[measured] AlAs (film, epitaxial single crystal): refractive index = 2.95
[measured] Pd2Si (at 1549.8 nm, hexagonal, in the basal plane): refractive index = 3.748
[measured] Zn4Si2O7(OH)2(H2O) (at 589 nm, hemimorphite (calamine), greatest principal value, 298 K): refractive index = 1.636
[measured] Be3Al2Si6O18 (at 589 nm, beryl, low-alkali variety, in the basal plane): refractive index = 1.568
[measured] MnCO3 (at 589 nm, rhodochrosite, least principal value): refractive index = 1.601
[measured] LiNbO3 (at 4000 nm, in the basal plane, 298 K): refractive index = 2.1193
[measured] S (at 589 nm, orthorhombic, anisotropic crystal): refractive index = 2.04
[measured] GaP (at 800 nm): refractive index = 3.183
[measured] Fe3(AsO4)2(H2O)8 (at 589 nm, middle principal value): refractive index = 1.668
[measured] K2Al2(SO4)4 (at 589 nm, hexagonal, approximate, in the basal plane): refractive index = 1.545
[measured] NaAlSi3O8 (at 589 nm, albite, natural, Ab 98.4 An 0.4 Or 1.2 mol%, greatest principal value): refractive index = 1.5387
[measured] Pb5(AsO4)3Cl (P63/m, at 589 nm, mimetite, along c): refractive index = 2.128
[measured] MgFe4(OH)2(SO4)6(H2O)20 (at 589 nm, greatest principal value): refractive index = 1.575
[measured] GdCl3(H2O)6 (at 589.3 nm, monoclinic, least principal value): refractive index = 1.572
[measured] Ca3Mg(SiO4)2 (at 589 nm, merwinite): refractive index = 1.7
[measured] ZnS (film, at 633 nm, cubic, polycrystalline film, 100 nm thick): refractive index = 2.27